Experimental results

composition, source, optical gap [eV]
"AgInO2 (film, 3.3e+20 carriers per cm³, delafossite, direct allowed, approximate, Sn-doped, degenerate n-type, optical transmission, 298 K)", lab-measured, 4.1
"Zn0.99Co0.01O (P63mc, film, wurtzite, direct, transmittance spectrum fit)", lab-measured, 3.18
ZnO, lab-measured, 3.35
AgAlGeSe4 (298 K), lab-measured, 2.02
"Cu2O (film, N-doped (Sample 1), Tauc-Lorentz fit, spectroscopic ellipsometry)", lab-measured, 2.17
"TiO1.85C0.15 (film, C-doped TiO2 made by flame oxidation of Ti, absorption edge at 535 nm)", lab-measured, 2.32
"SrSnO3 (direct allowed transition, undoped, UV-visible absorption, 298 K)", lab-measured, 3.88
"BaTaO2N (powder, perovskite, diffuse reflectance onset, 298 K)", lab-measured, 1.9
In2O3, lab-measured, 2.8
LiF (bound exciton absorption), lab-measured, 12.8
"CdTe (film, as-deposited, electrodeposited n-CdTe/p-CdTe on CdS/FTO/glass, optical absorption)", lab-measured, 1.48
"ZnO (film, Nb-doped, direct, sputtered at 400 C, optical transmittance)", lab-measured, 3.34
"Cs2Hg6S7 (P42nm, powder, tetragonal, diffuse reflectance, 300 K)", lab-measured, 1.65
"CdS (approximate one-photon absorption edge, 298 K)", lab-measured, 2.4
"TiO2 (I41/amd, film, anatase, indirect, spray-deposited, 140 nm thick, Tauc plot)", lab-measured, 3.57
"Si0.70Ge0.30 (amorphous, film, hydrogenated alloy (a-Si1-xGex:H), optical absorption)", lab-measured, 1.5